Measured properties

## CuCl (298 K)
Lab-measured results
standard entropy: 83.7 J/(mol K)

## ZrCl4 (298 K)
Lab-measured results
standard entropy: 182 J/(mol K)

## K2ReCl6 (cubic, 298 K)
Lab-measured results
standard entropy: 372 J/(mol K)

## MgTiO3 (geikelite, 298.15 K)
Lab-measured results
standard entropy: 74.6 J/(mol K)